Reported measurements

formula & method & activation energy of diffusion [eV] \\
\hline
Si (for Tl, 1517 to 1611 K) & experiment & 3.7 \\
Ag (for Ag) & experiment & 2 \\
MgO (for Zn, 1273 to 1918 K) & experiment & 1.9 \\
MgO (given as impurity migration energy, for Sr) & experiment & 3.1 \\
Si (neutral defect component, equilibrium, for In) & experiment & 3.6 \\
UO2 (Fm-3m, fluorite, for O) & experiment & 2.6 \\
Pd (above 100 K, for D) & experiment & 0.21 \\
Nb (bcc, for Nb) & experiment & 4 \\